Values from experiment

According to lab measurements, Fe0.85Ir0.15 (extrapolated to 0 K) has a saturation moment per atom of 1.67 μB.
In the laboratory, Y2Co14B (average per Co atom, 4.2 K) shows a saturation moment per atom of 1.15 μB.